## Co0.937Fe0.063
Measured results
Curie temperature: 1050 °C

## Ni0.75Pt0.25
Measured results
Curie temperature: 86 °C